Measured properties

| formula | unit cell, measured |
|---|---|
| Nb0.815Rh0.185 (α Nb solid solution) | a = 3.245 Å |
| Ti2S3 (Fd-3m, cubic) | a = 9.8 Å |
| Sm2Sn2O7 (Fd-3m, pyrochlore) | a = 10.507 Å |
| MgTm4S7 (Y5S7 type) | a = 12.5 Å, b = 3.75 Å, c = 11.34 Å |
| PbF2 (PbCl2 type, form stable below 200 C) | a = 3.89 Å, b = 6.43 Å, c = 7.63 Å |
| AlSb (F-43m, zincblende) | a = 6.11 Å |
| BaPb3 (hR36) | a = 7.298 Å, c = 25.765 Å |
| CrRbHP3O10 | a = 11.687 Å, b = 4.943 Å, c = 8.798 Å |
| Fe (α, 1185 K) | a = 2.892 Å |
| Be3N2 (cubic D5 type) | a = 8.15 Å |
| Zr (P63/mmc, α, hcp) | a = 3.237 Å, c = 5.15 Å |
| Mn(OH)Cl (β, hexagonal) | a = 3.47 Å, c = 34.5 Å |